Experimental results

formula	thermal conductivity (lab-measured) [W/(m K)]
Nb (polycrystal, 298 K)	43
Fe (Armco iron, 99.92% pure, 293.15 K)	73.169
Si (adamantine, 298 K)	156
AlN (P63mc, ceramic, wurtzite, approximate, highest value measured on ceramics, 298 K)	260
Ni (99.4% Ni, 293 K)	69
ThO2 (873 K)	5.5
SiC (ceramic, sintered, 1673 K)	27.8
Cu0.7Zn0.3 (brass, 70% Cu 30% Zn, 173.2 K)	89
ThO2 (nonporous, 1473 K)	2.51
Bi2Te3 (tetradymite, 298 K)	1.9
ThO2 (1373 K)	4
C (Fd-3m, polycrystal, diamond)	800
(LaS)1.197NbS2 (polycrystal, misfit-layered, lattice part, textured polycrystal, nominal composition, in the basal plane, 950 K)	0.9
BeO (ceramic, 100% BeO ceramic, 333 K)	209
Al0.4Ga0.6N	25
Al2O3 (ceramic, 99% alumina)	25
Si3N4 (ceramic, β, approximate; reaction-bonded and post-sintered 60 h at 1900 C, 2 mol% Y2O3 and 5 mol% MgO additives)	170
ZrC (cubic)	22
SiO2 (amorphous, 1273 K)	2.5
Mg3Sb2 (lattice part, undoped p-type, approximate, 300 K)	1.4
PbBi2S4 (galenobismutite, lattice part, 800 K)	0.4
Al2O3 (R-3c, sapphire (α))	25.12
Sc (P63/mmc, polycrystal, hcp, recommended average, 200 K)	15.5
MgO (Fm-3m, periclase, 366.5 K)	38.9